compound	Curie temperature (measured) [K]
Tm2Co7B3	314
La0.6Pr0.1Sr0.3Mn0.9Fe0.1O3	205